{"formula": "NbB (CrB type)", "source": "experimental", "unit cell": "a = 3.298 Å, b = 8.724 Å, c = 3.166 Å"}
{"formula": "CaSc0.5Re0.5O3 (orthorhombic perovskite)", "source": "experimental", "unit cell": "a = 5.49 Å, b = 7.86 Å, c = 5.63 Å"}
{"formula": "LiAl(SiO3)2 (β-spodumene, tetragonal)", "source": "experimental", "unit cell": "a = 7.533 Å, c = 9.154 Å"}
{"formula": "CdSe (hexagonal)", "source": "experimental", "unit cell": "a = 4.309 Å, c = 7.034 Å"}